Laboratory data

Q: What superconducting temperature has been measured for Tl0.86Ba1.3La0.7CuO4.63 (polycrystal, after O2 annealing at 350 C)?
A: 38 K.

Task: give the experimental result for Os.
Answer: superconducting temperature 0.638 K

Task: give the experimental result for V.
Answer: superconducting temperature 5.38 K

Q: What superconducting temperature has been measured for Ta3Sb (Pm-3n, A15, composition approximate)?
A: 0.7 K.

Q: What superconducting temperature has been measured for TaRe3 (I-43m, α-Mn type (χ phase))?
A: 4.75 K.

Task: give the experimental result for La1.8Sr0.2CuO4 (transition midpoint; nominal O4).
Answer: superconducting temperature 32 K

Q: What superconducting temperature has been measured for Nb (film, sputtered film, 50% of transition)?
A: 9.2 K.

Q: What superconducting temperature has been measured for LiMo6Se8?
A: 3.94 K.

Task: give the experimental result for Bi4Sr3Ca3Cu3.92Fe0.08O16.36 (zero resistance).
Answer: superconducting temperature 33 K

Task: give the experimental result for Rb3C60 (Fm-3m, fcc, cryolite structure).
Answer: superconducting temperature 29 K

Task: give the experimental result for SrTiO3 (oxygen-deficient, reduced by vacuum annealing).
Answer: superconducting temperature 0.28 K

Task: give the experimental result for Nb3Sn0.73Ge0.27 (Pm-3n, Cr3Si type).
Answer: superconducting temperature 8.2 K

Task: give the experimental result for CePt3Si.
Answer: superconducting temperature 0.5 K

Q: What superconducting temperature has been measured for Sr0.6K0.4Fe2As2 (film, onset, MBE film on R-plane Al2O3, x approximate)?
A: 33.5 K.

Task: give the experimental result for YBa2Cu3O7 (film, approximate; epitaxial on CeO2-buffered YSZ).
Answer: superconducting temperature 90 K

Task: give the experimental result for Gd0.2Sm0.2Nd0.2Eu0.2Y0.2Ba2Cu3O7 (film, chemical solution deposited, oxygen content 7-δ).
Answer: superconducting temperature 90.4 K

Q: What superconducting temperature has been measured for Bi2Sr2Ca2Cu3O10 (2223)?
A: 110 K.

Task: give the experimental result for C (Fd-3m, film, diamond, B-doped, 7.3e20 B per cm3, onset, (111)-oriented polycrystalline).
Answer: superconducting temperature 10 K

Q: What superconducting temperature has been measured for IrSiTh (I41md, LaPtSi type)?
A: 6.5 K.

Task: give the experimental result for LaRu4P12 (LaFe4P12 type).
Answer: superconducting temperature 7.1 K

Task: give the experimental result for Cr3Ir (Pm-3n, A-15).
Answer: superconducting temperature 0.2 K

Task: give the experimental result for Mo4Ru2Te8 (R-3, hR15 (Mo6PbS8 type)).
Answer: superconducting temperature 1.7 K

Task: give the experimental result for LuMo6Se8 (PbMo6S8 type).
Answer: superconducting temperature 6.2 K

Task: give the experimental result for TmRh4B4 (P42/nmc, CeCo4B4 type, primitive tetragonal).
Answer: superconducting temperature 9.86 K